Experimental results

## ZrSiO4 (I41/amd, zircon, specific gravity of mineral)
Experimental results
density: 4.68 g/cm³

## Ag3AsO4 (P-43n)
Experimental results
density: 6.657 g/cm³

## Si3Al3O3N5 (ceramic, sialon, indicative value, varies with processing and porosity)
Experimental results
density: 3.2 g/cm³

## CsSnPS4 (monoclinic, calculated from X-ray cell, 100 K)
Experimental results
density: 3.5617 g/cm³

## Zr (initial density of shock samples)
Experimental results
density: 6.505 g/cm³

## CaFe(SiO3)2 (hedenbergite)
Experimental results
density: 3.55 g/cm³

## Fe (Im-3m, α (bcc), 1183 K)
Experimental results
density: 7.57 g/cm³

## C (graphite)
Experimental results
density: 2.2806 g/cm³

## TiC (cubic)
Experimental results
density: 4.92 g/cm³

## NH4MnPO4(H2O) (orthorhombic)
Experimental results
density: 2.49 g/cm³

## Co3C
Experimental results
density: 8.07 g/cm³

## KCl (Fm-3m, sylvite)
Experimental results
density: 1.997 g/cm³

## ZrS2 (P-3m1, C6 (CdI2 type), 298 K)
Experimental results
density: 3.87 g/cm³

## KHSO4 (Pbca, mercallite, measured specific gravity)
Experimental results
density: 2.33 g/cm³

## NaCN (Fm-3m, cubic, NaCl type (NaCN I), 293 K)
Experimental results
density: 1.599 g/cm³

## PbMoO4 (wulfenite)
Experimental results
density: 6.817 g/cm³